Laboratory data

composition	Vickers hardness (measured) [kgf/mm²]
Cr (film, electroplated coating)	1100
W (polycrystal, swaged bar reheated to 2700 C)	392
Ni0.877W0.123 (film, as-electrodeposited, nanocrystalline, 5.2 nm grains)	696
C (Fd-3m, diamond, 298 K)	9800